Na was studied experimentally, and its cohesive energy equals 1.1 eV per atom.
As measured, CuInSe2 is found to have a cohesive energy of 3.239 eV per atom.
C (diamond) was studied experimentally, and its cohesive energy equals 7.35 eV per atom.
As measured, Cl (solid, atomization enthalpy at 0 K, 0 K) is found to have a cohesive energy of 1.4 eV per atom.
NaI (Fm-3m, NaCl structure) was studied experimentally, and its cohesive energy equals 2.6 eV per atom.
Sc (standard sublimation enthalpy) was studied experimentally, and its cohesive energy equals 3.9 eV per atom.
As measured, Al (heat of condensation) is found to have a cohesive energy of 3.33 eV per atom.
As measured, MgCl2 is found to have a cohesive energy of 3.54 eV per atom.